In the laboratory, K (cubic, 0 K) shows a longitudinal speed of sound of 2.386 km/s.
In the laboratory, TlCdF3 (Pm-3m, cubic perovskite, Hill average of single-crystal elastic constants, 298 K) shows a longitudinal speed of sound of 3.508 km/s.
In the laboratory, C60 (fcc fullerite) shows a longitudinal speed of sound of 3.6 km/s.
According to lab measurements, Er0.9Pr0.1Ba2Cu3O6.9 (ceramic, 123, corrected for porosity, at 10 MHz, 80 K) has a longitudinal speed of sound of 4.6 km/s.
According to lab measurements, TlBr (Pm-3m, CsCl type, Hill average of single-crystal constants, 293 K) has a longitudinal speed of sound of 2.133 km/s.
In the laboratory, AlSb shows a longitudinal speed of sound of 4.91 km/s.
According to lab measurements, Cu (bulk (plate) velocity, annealed) has a longitudinal speed of sound of 4.76 km/s.
In the laboratory, Fe2SiO4 (fayalite, synthetic specimen) shows a longitudinal speed of sound of 6.63 km/s.
In the laboratory, KNiF3 (Pm-3m, perovskite, Hill average of measured single-crystal constants, 298 K) shows a longitudinal speed of sound of 6.049 km/s.
In the laboratory, Ca0.29Na0.71Al1.29Si2.71O8 (plagioclase feldspar, natural mineral, isotropic average) shows a longitudinal speed of sound of 6.252 km/s.
According to lab measurements, Al2O3 (ceramic, elastic shock wave velocity, density 3.92 g/cm3) has a longitudinal speed of sound of 10.7 km/s.
According to lab measurements, Zr (polycrystal, hcp, 97.6% purity, textured) has a longitudinal speed of sound of 4.692 km/s.
In the laboratory, (Mn0.04Fe0.77Mg0.12Ca0.08)3Al2Si3O12 (Ia-3d, garnet, along [110]) shows a longitudinal speed of sound of 8.12 km/s.
In the laboratory, Na2Al2Si3O10(H2O)2 (natrolite, quasi-longitudinal, along [110]) shows a longitudinal speed of sound of 6.46 km/s.
In the laboratory, Mn1.62Fe1.38Al2Si3O12 (Ia-3d, garnet, along [001]) shows a longitudinal speed of sound of 8.521 km/s.
According to lab measurements, Ag (0.99 fine) has a longitudinal speed of sound of 3.607 km/s.
According to lab measurements, KCoF3 (Pm-3m, cubic perovskite, isotropic Hill average of measured single-crystal elastic constants, 298 K) has a longitudinal speed of sound of 5.786 km/s.
According to lab measurements, SiO2 (α-quartz, along a) has a longitudinal speed of sound of 5.75 km/s.
According to lab measurements, Zn (298 K) has a longitudinal speed of sound of 4.21 km/s.
According to lab measurements, NaNO3 (298 K) has a longitudinal speed of sound of 5.31 km/s.
In the laboratory, CaF2 (Hill average of single-crystal constants, 273.1 K) shows a longitudinal speed of sound of 6.696 km/s.
In the laboratory, SiO2 (quartz, natural quartz) shows a longitudinal speed of sound of 5.73 km/s.
In the laboratory, KCl (along [100], 298 K) shows a longitudinal speed of sound of 4.52 km/s.
In the laboratory, CsCl (Pm-3m, CsCl type, Hill average from single-crystal constants, 298 K) shows a longitudinal speed of sound of 2.809 km/s.